Laboratory data

| compound | unit cell, measured |
|---|---|
| RhBi4 (Ia-3d, α, cubic Ia3d) | a = 14.928 Å |
| Mo5Si3 (I4/mcm, W5Si3 type) | a = 9.648 Å, c = 4.913 Å |